compound, source, density [g/cm³]
"NbCl5 (monoclinic, 298 K)", measured, 2.8
"BeSe (F-43m, zincblende, calculated (X-ray) density)", measured, 4.3
"Ta2Si (I4/mcm, C16, calculated from lattice constants)", measured, 14
"Sr2ZnGe2OS6 (tetragonal, calculated from X-ray cell)", measured, 3.6